Laboratory data

By experiment, one obtains for Au (solid-vapor) a mean surface energy of 1.4 J/m².
Measurements on TiO2 (I41/amd, anatase) yield a mean surface energy of 0.7 J/m².
By experiment, one obtains for NaCl a mean surface energy of 0.3 J/m².
By experiment, one obtains for Se a mean surface energy of 0.29 J/m².
By experiment, one obtains for Ag (near the melting point) a mean surface energy of 1.1 J/m².
Measurements on Al2O3 (in N2, 1373 K) yield a mean surface energy of 0.8 J/m².
Measurements on Mo (in argon, 1873 K) yield a mean surface energy of 2.1 J/m².
By experiment, one obtains for Al2O3 (ceramic, Co auxiliary liquid, 1923 K) a mean surface energy of 0.75 J/m².
Measurements on Sn (at the melting point) yield a mean surface energy of 0.68 J/m².
Measurements on Be (P63/mmc, hcp) yield a mean surface energy of 1 J/m².
Measurements on Fe (δ, surface tension of solid, 1723 K) yield a mean surface energy of 2.2 J/m².
By experiment, one obtains for Ni (approximate value) a mean surface energy of 1.6 J/m².
By experiment, one obtains for SiO2 (powder, quartz) a mean surface energy of 0.78 J/m².
Measurements on Fe2O3 (R-3c, hematite, α, corundum structure) yield a mean surface energy of 1.9 J/m².
Measurements on Ag (in He, 1200 K) yield a mean surface energy of 1.1 J/m².
Measurements on Fe (solid, at elevated temperature) yield a mean surface energy of 2 J/m².
Measurements on Fe (in Ar + 10% H2, 1723 K) yield a mean surface energy of 2.1 J/m².
By experiment, one obtains for Cu a mean surface energy of 1.8 J/m².
By experiment, one obtains for Ag a mean surface energy of 1.1 J/m².
Measurements on Cu (fcc, value for 0 K, 0 K) yield a mean surface energy of 1.8 J/m².
Measurements on ZrO2 (monoclinic, surface enthalpy, derived from experimental data) yield a mean surface energy of 1.9 J/m².
By experiment, one obtains for Au (in air, 1241 K) a mean surface energy of 1.4 J/m².
Measurements on Pt (in vacuum, 1583 K) yield a mean surface energy of 2.3 J/m².
Measurements on Ni (at melting point) yield a mean surface energy of 1.8 J/m².
By experiment, one obtains for Au (extrapolated to the melting point, 1336 K) a mean surface energy of 1.4 J/m².
Measurements on Cu0.381Ni0.619 (1223 K) yield a mean surface energy of 1.8 J/m².
Measurements on Cu (in ultra high vacuum or helium) yield a mean surface energy of 1.8 J/m².
Measurements on Ca(OH)2 (surface enthalpy, area by nitrogen adsorption) yield a mean surface energy of 1.2 J/m².
By experiment, one obtains for Zn (high temperature, near melting point) a mean surface energy of 0.83 J/m².